As measured, Ba8SiFeUS14 (monoclinic, 100 K) is found to have a unit cell of a = 23.748 Å, b = 7.067 Å, c = 8.862 Å.

As measured, KFeF4 (orthorhombic, 298 K) is found to have a unit cell of b = 7.76 Å.